GaAs (acceptor, As site, for Sn) by measurement -> defect level above the valence band 0.18 eV
C (diamond, acceptor, hole binding energy, for B) by measurement -> defect level above the valence band 0.37 eV
Si (double donor, interstitial Ta, for Ta) by measurement -> defect level above the valence band 0.19 eV
SiC (P63mc, 6H, acceptor, for B) by measurement -> defect level above the valence band 0.27 eV